Cu7GeS5I (approximate) by measurement -> optical gap 2.37 eV
CuBi2O4 (P4/ncc, film, kusachiite, electrodeposited film, Tauc exponent 1/2, UV-Vis absorption, 298 K) by measurement -> optical gap 1.79 eV
Sb2S3 (film, orthorhombic, N2 plasma treated 30 min, nanocrystalline, direct-transition plot, Tauc plot) by measurement -> optical gap 1.8 eV
Ga2O3 (mostly optical values, may exceed electronic gap) by measurement -> optical gap 4.6 eV
CdS (P63mc, wurtzite, approximate value, 298 K) by measurement -> optical gap 2.4 eV
C (amorphous, film, diamond-like carbon, filtered arc, 100 V negative bias, on Si(100)) by measurement -> optical gap 2.1 eV
ZnSe (F-43m, zincblende, approximate value, 298 K) by measurement -> optical gap 2.6 eV
Se (amorphous, absorption coefficient linear in photon energy minus gap, optical absorption, 298 K) by measurement -> optical gap 2.05 eV
AgIO4 (powder, direct, UV-vis diffuse reflectance) by measurement -> optical gap 1.69 eV
As20Sb20S60 (amorphous, film, indirect allowed Tauc fit, as-prepared, optical transmission, 298 K) by measurement -> optical gap 1.93 eV
Bi2Te3 (film, 2.7e+19 carriers per cm³, n-type, absorption edge not corrected for Burstein-Moss shift, FTIR transmission, 298 K) by measurement -> optical gap 0.18 eV
DyMn2O5 (polycrystal, Kubelka-Munk plot with exponent 2, called indirect, UV-visible diffuse reflectance) by measurement -> optical gap 1.57 eV
HfO2 (film, sputtered Hf oxidized at 400 C, ellipsometry) by measurement -> optical gap 5.2 eV
CdS (film, 2.8e+19 carriers per cm³, 2% In-doped, n-type) by measurement -> optical gap 2.44 eV
TiO2 (I41/amd, film, anatase, indirect, deposited at 600 °C, Tauc plot) by measurement -> optical gap 3.28 eV
Ga2O3 (monoclinic, absorption edge, E parallel to b, polarized optical transmission, along b) by measurement -> optical gap 4.9 eV
C0.8951B0.0604O0.0445 (amorphous, film, ta-C:B, E04 gap, 6.04 at% B, optical absorption) by measurement -> optical gap 1.23 eV
Cu3N (film, UV-vis absorption) by measurement -> optical gap 1.44 eV
Si (from absorption threshold wavelength, 290 K) by measurement -> optical gap 1.09 eV
CdS (film, cubic, direct, as deposited, chemical bath pH 10.5, optical transmission) by measurement -> optical gap 2.26 eV
Bi2CrO6 (powder, direct, microwave-synthesised nanosheet-assembled powder, UV-vis DRS Tauc plot) by measurement -> optical gap 2.05 eV
ZnO (film, Al-doped, sputtered in Ar with 2.00% O2, Tauc plot) by measurement -> optical gap 3.11 eV
Cu2ZnGeS4 by measurement -> optical gap 2.04 eV
Si (amorphous, film, protocrystalline, hydrogenated pc-Si:H, PECVD absorber, approximate) by measurement -> optical gap 1.9 eV